## Zn2Fe(SO4)3(H2O)18 (Zn:Fe = 2:1)
Measured results
density: 2.031 g/cm³

## Ge (1153 K)
Measured results
density: 5.284 g/cm³